Measured properties

| formula | superconducting temperature [K], measured |
|---|---|
| Pt3Th7 (P63mc, D10_2) | 0.98 |
| Tl2Ba2CaCu2O8 (Tl-2212, optimally doped, nominal oxygen content) | 118 |
| TlBa2Ca0.6Y0.4Cu2O7 (ceramic) | 98 |
| LiFeAs (111) | 18 |
| HfV2 (Fd-3m, C15) | 8.9 |
| YBa2Cu3O7 (oxygen content printed as 7-x) | 93 |
| LiTi2O4 | 11 |
| CsBi2 | 4.75 |